PuC0.88 (298 K) by measurement -> formation enthalpy -11.1 kcal/mol
LiReO4(H2O)2 (298 K) by measurement -> formation enthalpy -395.1 kcal/mol
MnSO4(H2O) (298 K) by measurement -> formation enthalpy -328.5 kcal/mol
Mn(NH3)6I2 (298 K) by measurement -> formation enthalpy -233.4 kcal/mol